composition & method & band gap [eV] \\
\hline
HgIn2Te4 (298 K) & experiment & 0.86 \\
ZnS (P63mc, wurtzite, direct, 4 K) & experiment & 3.91 \\